Values from experiment

Experiments find that Mg3Nd2(NO3)12(H2O)24 (at 589 nm, least principal value) has a refractive index of 1.5.

Experiments find that Ca2B6O11(H2O)5 (at 656 nm, colemanite, middle principal value) has a refractive index of 1.6.

Experiment gives Al2O3 (amorphous, film, plasma ALD at room temperature, largely amorphous, about 8 at.% C and 3 at.% N impurities) a refractive index of 1.6.

Experiment gives Na2H2P2O7(H2O)6 (at 589 nm, monoclinic, greatest principal value) a refractive index of 1.5.

Experiments find that Zn3(PO4)2(H2O)4 (at 589 nm, β-hopeite, greatest principal value) has a refractive index of 1.6.

Experiments find that C (amorphous, film, at 632 nm, diamond-like carbon, laser-ablated from graphite, 308 nm, 8e8 W/cm2) has a refractive index of 2.4.

Experiment gives Si3N4 (amorphous, at 1000 nm) a refractive index of 2.

Experiments find that CaB3O5OH (at 589 nm, greatest principal value) has a refractive index of 1.6.

Experiments find that AlSb (F-43m, at 750 nm, zincblende) has a refractive index of 3.7.

Experiment gives Pb3O4 (at 589 nm, minium) a refractive index of 2.4.

Experiment gives Ba2SiO4 (at 589 nm, greatest principal value) a refractive index of 1.8.

Experiment gives SrF2 (film, at 550 nm, evaporated film) a refractive index of 1.4.

Experiment gives Ca4Al8Si16O48(H2O)14 (at 589 nm, leonhardite, natural mineral, minor Na and K, middle principal value) a refractive index of 1.5.

Experiment gives NH4H2PO4 (at 1014 nm, least principal value) a refractive index of 1.5.

Experiments find that CaTiSiO5 (C2/c, at 589 nm, titanite, greatest principal value) has a refractive index of 2.1.

Experiments find that MgAlBO4 (Pnma, at 589 nm, sinhalite, greatest principal value) has a refractive index of 1.7.

Experiments find that InP (at 91.8 nm) has a refractive index of 0.7.

Experiments find that LiAlSiO4 (at 589 nm, α-eucryptite, native mineral, in the basal plane) has a refractive index of 1.6.

Experiments find that InSb (F-43m, at 10060 nm, zincblende) has a refractive index of 4.

Experiments find that GaAs (F-43m, at 1000 nm, zincblende, 300 K) has a refractive index of 3.5.

Experiment gives HgI2 (at 589 nm, along c, 298 K) a refractive index of 2.5.

Experiment gives Li3PO4 (Pnma, at 589 nm, orthorhombic (S1_2), greatest principal value) a refractive index of 1.6.

Experiment gives Ca2Mg5Si8O22(OH)2 (at 589 nm, tremolite, least principal value) a refractive index of 1.6.

Experiment gives TlBr0.457I0.543 (at 577 nm, 298 K) a refractive index of 2.6.

Experiment gives Nb2O5 (film, approximate, visible range) a refractive index of 2.3.

Experiment gives GaAs (F-43m, at 1310 nm, zincblende) a refractive index of 3.4.

Experiments find that MgCO3 (R-3c, at 589 nm, magnesite, pure, along c) has a refractive index of 1.5.

Experiments find that CuCaFeOH(AsO4)2(H2O) (at 589 nm, least principal value) has a refractive index of 1.8.

Experiments find that SiO1.5 (film) has a refractive index of 1.6.

Experiment gives PbZnSiO4 (Pna21, at 589 nm, larsenite, greatest principal value) a refractive index of 2.

Experiments find that SiO2 (amorphous, at 300 nm, fused silica) has a refractive index of 1.5.

Experiments find that Ge (at 1060 nm, 298 K) has a refractive index of 4.4.